{"formula": "Pt (fcc, 298 K)", "source": "experimental", "Young's modulus [GPa]": 177}
{"formula": "Cu (Fm-3m, polycrystal, fcc, random crystal orientations)", "source": "experimental", "Young's modulus [GPa]": 110}
{"formula": "Si ((100) face, indentation modulus on (100) surface)", "source": "experimental", "Young's modulus [GPa]": 164}
{"formula": "Ca (fcc, average)", "source": "experimental", "Young's modulus [GPa]": 24}